Measured properties

KEr(MoO4)2 (at 589 nm) by measurement -> refractive index 1.877
KAlSi3O8 (at 589 nm, microcline, mean index, amazonite variety) by measurement -> refractive index 1.53
YVO4 (at 800 nm) by measurement -> refractive index 1.97
Si (at 450 nm) by measurement -> refractive index 4.6
FeAsO4(H2O)2 (at 589 nm, scorodite, least principal value) by measurement -> refractive index 1.765
Si (at 6000 nm, 300 K) by measurement -> refractive index 3.42
Sn (Fd-3m, at 1000 nm, gray) by measurement -> refractive index 4.7
Al2Si2O5(OH)4 (at 589 nm, dickite, least principal value) by measurement -> refractive index 1.56
LiCl (at 589.3 nm) by measurement -> refractive index 1.66
PbMoO4 (I41/a, at 3750 nm, along c) by measurement -> refractive index 2.1455
PbSeO4 (at 589 nm, greatest principal value) by measurement -> refractive index 1.98
PbCl2 (film, approximate) by measurement -> refractive index 2.2